The conduction band of YPO4 lies about 8.1 eV above its valence band. The accepted value for the band gap of SrY2S4 is about 3.1 eV.